{"formula": "Gd3Fe5O12 (Ia-3d, garnet, along [111], 78 K)", "source": "experimental", "saturation magnetostriction [10⁻⁶]": -4.7}
{"formula": "Ni (polycrystal, annealed wire)", "source": "experimental", "saturation magnetostriction [10⁻⁶]": -35.7}
{"formula": "Sm3Fe5O12 (Ia-3d, garnet, along [100], 78 K)", "source": "experimental", "saturation magnetostriction [10⁻⁶]": 159}
{"formula": "Y3Fe4.2Ga0.8O12 (garnet, along [111], 77 K)", "source": "experimental", "saturation magnetostriction [10⁻⁶]": -2.1}
{"formula": "Mn0.6Zn0.1Fe2.1O4 (Fd-3m, spinel, along [111])", "source": "experimental", "saturation magnetostriction [10⁻⁶]": 14}
{"formula": "MgFe2O4 (typical value)", "source": "experimental", "saturation magnetostriction [10⁻⁶]": -6}
{"formula": "Gd3Fe5O12 (Ia-3d, garnet, along [111], 296 K)", "source": "experimental", "saturation magnetostriction [10⁻⁶]": -2.9}
{"formula": "Ni97.6Co0.5Sn1.4 (polycrystal, 290 K)", "source": "experimental", "saturation magnetostriction [10⁻⁶]": -27.5}
{"formula": "Ni60Fe10Co30 (approximate value, 298 K)", "source": "experimental", "saturation magnetostriction [10⁻⁶]": -5}
{"formula": "Fe70Cr8Si6B16 (amorphous, melt-quenched ribbon, 298 K)", "source": "experimental", "saturation magnetostriction [10⁻⁶]": 12}
{"formula": "Fe (bcc, along [111], 298 K)", "source": "experimental", "saturation magnetostriction [10⁻⁶]": -23}
{"formula": "Mn0.10Fe2.90O4 (along [100], 293 K)", "source": "experimental", "saturation magnetostriction [10⁻⁶]": -16}
{"formula": "MnFe2O4 (spinel, along [100])", "source": "experimental", "saturation magnetostriction [10⁻⁶]": -30}
{"formula": "Gd23Co77 (amorphous, 298 K)", "source": "experimental", "saturation magnetostriction [10⁻⁶]": 32}
{"formula": "Fe (along [111])", "source": "experimental", "saturation magnetostriction [10⁻⁶]": -23}